Reported measurements

As measured, SnHPO4 (P21/c) is found to have a melting point of 330 °C.
LaB4 was studied experimentally, and its melting point equals 1800 °C.
LaS was studied experimentally, and its melting point equals 2330 °C.
Hg3Tl2SeS3 (incongruent) was studied experimentally, and its melting point equals 400 °C.
RbAl(SO4)2(H2O)12 (alum, hydrate melting, also its transition point) was studied experimentally, and its melting point equals 109 °C.
As measured, Kr (solid, at 73.2 kPa) is found to have a melting point of -158 °C.
As measured, Nb (bcc) is found to have a melting point of 2469 °C.
HgI2 (yellow) was studied experimentally, and its melting point equals 256 °C.
Ba3Th2Cl14 (incongruent) was studied experimentally, and its melting point equals 585 °C.
As measured, ZrC (face centered cubic) is found to have a melting point of 3530 °C.
As measured, YbCl3 is found to have a melting point of 854 °C.
Na2Se (Fm-3m, CaF2 type) was studied experimentally, and its melting point equals 900 °C.